Laboratory data

[measured] U3As4 (298 K): formation enthalpy = -720 kJ/mol